- InSb (n-type): electron mass (experimental) 0.01359 m_e
- Si (cyclotron mass, valleys with long axis at 0 degrees, along [100]): electron mass (experimental) 0.19 m_e
- KCl (polaron mass, low temperature): electron mass (experimental) 0.922 m_e
- SiC (R3m, 15R, n-type, N-doped 6e16 cm-3, in the basal plane, 298 K): electron mass (experimental) 0.25 m_e
- AlSb (F-43m, (100) minimum, longitudinal): electron mass (experimental) 1 m_e
- Te (along c): electron mass (experimental) 0.07 m_e
- Ag2Se (in equilibrium with selenium): electron mass (experimental) 0.1 m_e
- GaAs: electron mass (experimental) 0.0665 m_e
- InAs (F-43m, sphalerite): electron mass (experimental) 0.028 m_e
- C (Fd-3m, diamond, conductivity): electron mass (experimental) 0.386 m_e
- PbS (transverse): electron mass (experimental) 0.08 m_e
- CdTe (weighted average over directions): electron mass (experimental) 0.11 m_e
- Si (Fd-3m, diamond, transverse): electron mass (experimental) 0.197 m_e
- Cd3As2 (8.3e+18 carriers per cm³, cyclotron mass at the Fermi surface, transverse): electron mass (experimental) 0.065 m_e
- InSb (zincblende): electron mass (experimental) 0.0136 m_e
- InSb (300 K): electron mass (experimental) 0.0135 m_e